{"formula": "CaAl2Si2O8 (at 589 nm, high-temperature plagioclase, natural high-temperature form, middle principal value)", "source": "lab-measured", "refractive index": 1.5834}
{"formula": "CdS (at 589.3 nm, in the basal plane)", "source": "lab-measured", "refractive index": 2.508}
{"formula": "Ir (at 124 nm)", "source": "lab-measured", "refractive index": 1.45}
{"formula": "MgCl2(H2O)6 (at 589 nm, bischofite, anisotropic crystal)", "source": "lab-measured", "refractive index": 1.507}
{"formula": "SiO2 (amorphous, at 633 nm, unstressed)", "source": "lab-measured", "refractive index": 1.46}
{"formula": "SiO2 (at 589 nm, α-tridymite, average for natural mineral, middle principal value)", "source": "lab-measured", "refractive index": 1.474}
{"formula": "SiO2 (amorphous, film, at 550 nm, reactive sputtered (RAS))", "source": "lab-measured", "refractive index": 1.479}
{"formula": "ZrSiO4 (at 589 nm, metamict zircon, low zircon, heavily radiation-damaged)", "source": "lab-measured", "refractive index": 1.81}
{"formula": "KAlSi3O8 (P-1, at 589 nm, microcline, natural, Pontiskalk, least principal value)", "source": "lab-measured", "refractive index": 1.5178}
{"formula": "SiC (at 589 nm, moissanite (α), in the basal plane)", "source": "lab-measured", "refractive index": 2.654}
{"formula": "ZrO2 (film, metastable cubic, deposited at 300 C)", "source": "lab-measured", "refractive index": 1.94}
{"formula": "CsHo(SO4)2(H2O)4 (P21/c, at 665 nm, least principal value)", "source": "lab-measured", "refractive index": 1.534}